Measured properties

| composition | heat of adsorption [kcal/mol], experimental |
|---|---|
| Pd ((111) face, initial heat, for NO) | 31 |
| C (powder, graphite, graphitized carbon black Sterling FTG, isosteric, zero coverage, for C6H14) | 10.5 |
| Ti (film, initial value, falls with coverage, for H2, 273 K) | 39 |
| Pd ((100) face, initial, extrapolated to zero coverage, for CO) | 36.5 |